Measured properties

| formula | thermal conductivity [W/(m K)], measured |
|---|---|
| C (diamond, type IIa, 273 K) | 2650 |
| BeO (1973 K) | 13.8 |